Q: What Curie-Weiss temperature has been measured for CsNb6Cl12O2 (powder, Curie-Weiss fit 50-300 K, moment on Nb6 cluster, 50 to 300 K)?
A: -33 K.

Q: What Curie-Weiss temperature has been measured for Cs2FeF5?
A: -135 K.

Task: give the experimental result for PrBa2Cu3O7 (orthorhombic 1-2-3).
Answer: Curie-Weiss temperature -5.25 K

Q: What Curie-Weiss temperature has been measured for GdNi2Ge2?
A: -19 K.

Q: What Curie-Weiss temperature has been measured for YbCo2Zn20?
A: -1.43 K.

Q: What Curie-Weiss temperature has been measured for Ce?
A: -38 K.

Q: What Curie-Weiss temperature has been measured for Pr0.38Nd0.36Pb0.26MnO3 (distorted perovskite)?
A: 235 K.

Q: What Curie-Weiss temperature has been measured for Fe2(SO4)3 (monoclinic)?
A: -82 K.